composition & method & heat capacity [J/(mol K)] \\
\hline
GaAs (F-43m, zincblende) & experiment & 44.8 \\
Si (300 K) & experiment & 20.2 \\
V2O4 (298.15 K) & experiment & 115.4 \\
BeO (alpha, 298 K) & experiment & 25.62 \\
Ca (mean over range, 273 to 293 K) & experiment & 24.36 \\
CaMoO4 (296.43 K) & experiment & 114.2 \\
Pd (298 K) & experiment & 26.5 \\
SiC (ceramic, sintered substrate) & experiment & 32 \\
Mn & experiment & 25.5 \\
S (rhombic, mean over range, 290 to 318 K) & experiment & 21.9 \\
Na (298 K) & experiment & 28.09 \\
Ta (mean over 0-100 C, 273 to 373 K) & experiment & 25.7 \\
Fe1.042Se (299.16 K) & experiment & 57 \\
SrTiO3 (300 K) & experiment & 99.4 \\
Cu2GeS3 (high-temperature form, 300 K) & experiment & 151 \\
PbC2O4 (298 K) & experiment & 105.4 \\
Ti (mean value, about room temperature to 100 C) & experiment & 25.8 \\
BN (cubic, 300 K) & experiment & 14.9 \\
NbC (298 K) & experiment & 36.23 \\
CuS (covellite, 298.15 K) & experiment & 47.64 \\
InCl (298 K) & experiment & 51.5 \\
Cu (fcc) & experiment & 24.48 \\
RuSe2 (298.15 K) & experiment & 69.9 \\
Fe1.111Te (299.46 K) & experiment & 54.97 \\